[measured] CaCO3 (R-3c, calcite, typical value for natural mineral): density = 2.71 g/cm³
[measured] KI (cubic, given as specific gravity): density = 3.13 g/cm³
[measured] (CaO)2(Al2O3)(H2O)7.5: density = 1.98 g/cm³
[measured] TiO (Fm-3m, NaCl type, vacancies on both sublattices): density = 4.93 g/cm³
[measured] K2CuCl4(H2O)2 (mitscherlichite): density = 2.418 g/cm³
[measured] NaI (Tl-doped, specific gravity): density = 3.67 g/cm³
[measured] Pu (δ): density = 15.9 g/cm³
[measured] Ca10B2Si8O29(H2O)12 (oyelite, calculated from X-ray cell): density = 2.64 g/cm³